Experiment gives Gd3Cl6N (average distance, for Gd-Cl) a bond length of 2.88 Å.
Experiment gives V7S8 (P3221, eliopoulosite, mean for V2 site, natural sample with minor Ni, Fe, for V-S) a bond length of 2.413 Å.
Experiments find that PbO (Pbcm, β (yellow, massicot), shortest, within chains, for Pb-O) has a bond length of 2.214 Å.
Experiments find that Zn (P63/mmc, hcp, within close-packed sheet, for Zn-Zn, in the basal plane, 298 K) has a bond length of 2.66 Å.
Experiment gives P4N4F8 (monoclinic, for P-F) a bond length of 1.51 Å.
Experiment gives La0.7Sr0.3MnO3 (R-3c, ceramic, rhombohedral perovskite, for Mn-O, 298 K) a bond length of 1.9501 Å.
Experiment gives P4S4 (α, average P-S bond in cage molecule, for P-S) a bond length of 2.108 Å.
Experiments find that CsNb6Cl12O2 (mean, apical (outer) O ligand, for Nb-O) has a bond length of 2.179 Å.
Experiments find that Eu1.90Ce0.10CuO4 (I4/mmm, ceramic, T' structure, for Cu-O) has a bond length of 1.9528 Å.
Experiments find that KRuO4 (I41/a, scheelite type, for Ru-O) has a bond length of 1.79 Å.
Experiments find that NaZn(OH)3 (P42/mbc, tetragonal, shortest of two Zn-O distances, for Zn-O) has a bond length of 1.96 Å.
Experiments find that KFeS2 (C2/c, shorter of two distances, for Fe-S) has a bond length of 2.231 Å.
Experiments find that KCu2(H3O2)(SO4)2 (C2/m, shortest of three distances, for Cu-O) has a bond length of 1.975 Å.
Experiments find that Na4FeO4 (mean over distorted FeO4 tetrahedron, for Fe-O) has a bond length of 1.81 Å.
Experiment gives LaF3 (LaF3 type, shortest of several M-F distances, for La-F) a bond length of 2.421 Å.
Experiment gives XeF4 (P21/c, shorter of two inequivalent Xe-F bonds, for Xe-F) a bond length of 1.932 Å.
Experiment gives C60 (Pa-3, primitive cubic, orientationally ordered, 6/6 bond within molecule, for C-C, 5 K) a bond length of 1.391 Å.
Experiment gives K3UO2F5 (I41/a, uranyl bond, for U-O) a bond length of 1.76 Å.
Experiment gives SrCu1.75P2 (I4/mmm, ThCr2Si2 type, for P-P) a bond length of 2.3 Å.
Experiments find that Na2Si3O7 (mean over octahedral Si site, for Si-O, 298 K) has a bond length of 1.789 Å.
Experiment gives CrFe2O4 (Fd-3m, spinel, octahedral B site, mixed cation occupancy, for (Cr,Fe)-O) a bond length of 2.031 Å.
Experiment gives GeO2 (P42/mnm, rutile, mean over the octahedron, for Ge-O) a bond length of 1.884 Å.
Experiment gives Cs11O3Rb7 (P212121, mean, Cs coordinated by two O, for Cs-O) a bond length of 2.9 Å.
Experiments find that K2MnF3SO4 (Pbcn, terminal O(2), for S-O) has a bond length of 1.465 Å.
Experiment gives PbTiO3 (tetragonal perovskite, shortest of the Pb-O distances, for Pb-O) a bond length of 2.53 Å.
Experiment gives CeGa2 (P6/mmm, AlB2 type, for Ce-Ga) a bond length of 3.3 Å.
Experiments find that LiFePO4 (Pnma, olivine, shortest of four distinct Fe-O distances, for Fe-O) has a bond length of 2.064 Å.
Experiments find that ZrSiO4 (mean Si-O distance in the silicate tetrahedra, for Si-O) has a bond length of 1.622 Å.
Experiments find that Cs2AgAuCl6 (for Ag-Cl) has a bond length of 2.36 Å.
Experiments find that CdI2 (CdI2 type, for Cd-I) has a bond length of 2.98 Å.
Experiment gives SiC (amorphous, homonuclear bonds, amorphised by Na ion irradiation, for Si-Si) a bond length of 2.35 Å.
Experiments find that Cs4U(NCS)8 (P4/n, shorter of two distances, for U-N) has a bond length of 2.38 Å.